compound	bulk modulus (lab-measured) [GPa]
Mg2SiO4 (β (modified spinel))	174
BaF2 (Fm-3m, fluorite, adiabatic, from single-crystal constants, 298 K)	58